Ga0.47In0.53As (film, 1.2e+16 carriers per cm³, nominally undoped n-type MOCVD epilayer on InP, nearly lattice-matched, Hall, 77 K) | measured | electron mobility 17600 cm²/(V s)
Ga0.51In0.49P (film, 1e+16 carriers per cm³, n-type, Te-doped, MOCVD-grown) | measured | electron mobility 1020 cm²/(V s)
In1.98Sn0.02O3 (film, 2.7e+20 carriers per cm³, epitaxial, Sn-doped n-type, Hall) | measured | electron mobility 58 cm²/(V s)
ZnO (2e+17 carriers per cm³, n-type, melt grown in Ir crucible) | measured | electron mobility 200 cm²/(V s)
ZnO (film, 9e+19 carriers per cm³, Ga-doped, n-type, N-implanted 2e16 cm-2, annealed in N2 at 400 C, Hall) | measured | electron mobility 0.3 cm²/(V s)
GaN (film, 6e+19 carriers per cm³, grown on ZnO by pulsed laser deposition) | measured | electron mobility 60 cm²/(V s)
TlCl (cubic) | measured | electron mobility 20 cm²/(V s)
GaAs (minority carriers, p-type, low doping) | measured | electron mobility 5000 cm²/(V s)
InAs (film, single-crystal epitaxial film, n = 1e15 to 1e16 cm-3, 300 K) | measured | electron mobility 23000 cm²/(V s)
Se (amorphous, red amorphous) | measured | electron mobility 0.005 cm²/(V s)
ZnSe (1e+15 carriers per cm³, Ga-doped, Zn-fired, Hall, 300 K) | measured | electron mobility 150 cm²/(V s)
SiC (F-43m, 3C, low field) | measured | electron mobility 1000 cm²/(V s)
GaN (hexagonal, 300 K) | measured | electron mobility 1000 cm²/(V s)
GaAs (77 K) | measured | electron mobility 205000 cm²/(V s)
SnO2 (film, 8e+20 carriers per cm³, F-doped, PLD film) | measured | electron mobility 15 cm²/(V s)
GaAs (1e+17 carriers per cm³, doping 1e17 per cm3) | measured | electron mobility 4300 cm²/(V s)
GaAs (high-purity n-type, donors 2.0e14 and acceptors 4.0e13 cm-3, 77 K) | measured | electron mobility 153000 cm²/(V s)
ZnP2 (β, monoclinic) | measured | electron mobility 3.5 cm²/(V s)
AlSb (impurity concentration 1e14 cm-3, 300 K) | measured | electron mobility 180 cm²/(V s)
Si (relatively pure, 300 K) | measured | electron mobility 1450 cm²/(V s)
HgTe | measured | electron mobility 30000 cm²/(V s)
Al0.22Ga0.78As (film, 8.8e+15 carriers per cm³, Si-doped, MBE-grown, Hall, 298 K) | measured | electron mobility 3520 cm²/(V s)
HgBr0.5I1.5 | measured | electron mobility 0.45 cm²/(V s)
ZnO (film, 4.5e+19 carriers per cm³, n-type, unimplanted thin film, Hall, 298 K) | measured | electron mobility 2.1 cm²/(V s)